Reported measurements

formula & method & reflectance [%] \\
\hline
CaTiO3 (Pnma, at 470 nm, perovskite, natural mineral) & experiment & 18 \\
FeTe2 (at 540 nm, frohbergite) & experiment & 45 \\
Ag3Hg (at 546 nm, luanheite, hexagonal, R1 of anisotropic section) & experiment & 64 \\
SnSb (at 580 nm, stistaite, polished section) & experiment & 81 \\
Al (film, at 10000 nm, freshly evaporated) & experiment & 99 \\
As (arsenolamprite, in air, visible light, rounded) & experiment & 45 \\
Al (at 600 nm, polished surface, 293 K) & experiment & 91 \\
Ag2Te (at 640 nm, hessite, Rg, higher principal reflectance) & experiment & 43 \\
Ag8SbTe2S3 (at 700 nm, benleonardite, R2, polished section, As-bearing natural sample) & experiment & 28 \\
PtSb2 (Pa-3, at 640 nm, geversite) & experiment & 57 \\
Al (at 450 nm, polished, fresh surface) & experiment & 92 \\
AuAgTe4 (P2/c, at 400 nm, sylvanite, R1, lower-reflectance polarisation, polished section) & experiment & 39 \\